{"formula": "NaAl3(OH)4(PO4)2(H2O)2 (wardite)", "source": "measured", "density [g/cm³]": 2.87}